Experimental results

By experiment, one obtains for SiC (P63mc, 4H, acceptor, for Cr) a defect level below the conduction band of 0.18 eV.
By experiment, one obtains for Si (two overlapping Cu-related levels, for Cu) a defect level below the conduction band of 0.18 eV.
Measurements on Si (donor, interstitial, doped from melt, for Li) yield a defect level below the conduction band of 0.033 eV.
By experiment, one obtains for Ge (donor, optical ionization energy, for Bi, 4.2 K) a defect level below the conduction band of 0.0125 eV.
Measurements on Ge (third acceptor, substitutional, for Au) yield a defect level below the conduction band of 0.04 eV.
By experiment, one obtains for SiC (4H, Z1/2 centre, as-grown n-type, for C vacancy) a defect level below the conduction band of 0.56 eV.
Measurements on Si (donor, for As) yield a defect level below the conduction band of 0.052 eV.
By experiment, one obtains for Si (donor, substitutional, for Rh) a defect level below the conduction band of 0.58 eV.
Measurements on Ge (donor, for Se) yield a defect level below the conduction band of 0.3 eV.
By experiment, one obtains for Si (electron trap, thermal emission activation energy, electron-beam annealed, for phosphorus-vacancy complex) a defect level below the conduction band of 0.44 eV.
By experiment, one obtains for GaAs (donor, 0/+, tetrahedral interstitial muonium, thermal ionization energy, tentative assignment, for Mu) a defect level below the conduction band of 0.451 eV.
Measurements on SiC (P63mc, 4H, donor, for Ti) yield a defect level below the conduction band of 0.12 eV.
Measurements on ThO2 (Ce4+/Ce3+ on Th site, acceptor, thermal ionisation energy, 5 mol% Ce, for Ce) yield a defect level below the conduction band of 3.45 eV.
Measurements on Si (donor, neutral substitutional Se (B-center), for Se) yield a defect level below the conduction band of 0.3 eV.
By experiment, one obtains for Si (interstitial, donor, (0/+), negative U, for B) a defect level below the conduction band of 0.13 eV.
By experiment, one obtains for Si (double donor, shallower level, approximate, Czochralski Si after hydrogen plasma, for oxygen-related thermal double donor) a defect level below the conduction band of 0.07 eV.
By experiment, one obtains for Ge (Sb co-doped, Sb between one and two times Au concentration, for Au) a defect level below the conduction band of 0.2 eV.
Measurements on SiC (3C, donor, for V, 300 K) yield a defect level below the conduction band of 0.66 eV.
Measurements on Si (charge transition (-/0), 20 MeV Br ion irradiated, approximate, for divacancy) yield a defect level below the conduction band of 0.41 eV.
Measurements on SiC (R3m, 33R, donor, thermal ionization energy at nitrogen concentration about 3e18 cm-3, for N) yield a defect level below the conduction band of 0.035 eV.
By experiment, one obtains for InP (electron trap, seen after electrothermal stress, for O) a defect level below the conduction band of 0.54 eV.
Measurements on Si (metastable below 250 K, 4th Td site configuration, for Fe-B pair) yield a defect level below the conduction band of 0.54 eV.
By experiment, one obtains for Si (donor, optical ionization energy, for Sb) a defect level below the conduction band of 0.0426 eV.
Measurements on CaAl2O4 (3+ ground state, optical photoionization threshold, for Ce, 298 K) yield a defect level below the conduction band of 4.55 eV.